| formula | unit cell, experimental |
|---|---|
| PdP3 (Im-3, powder, skutterudite) | a = 7.705 Å |
| Fe1.38Ni1.38Te2 (R3m, high-temperature rhombohedral (Fe,Ni)3Te2(h)) | a = 3.978 Å, c = 20.54 Å |
| Cu2CdSiSe4 (orthorhombic, low-temperature modification) | a = 7.99 Å |
| NdOF (Fm-3m, cubic fluorite, slight fluorine excess) | a = 5.595 Å |
| Ni2MnSb (Fm-3m, L2_1 (Heusler)) | a = 5.985 Å |
| Mo2C (β, hexagonal) | c = 4.722 Å |
| Cr (I-43m, gamma-Cr (A12, alpha-Mn type)) | a = 8.72 Å |
| RbBr (Fm-3m, rock-salt) | a = 6.84 Å |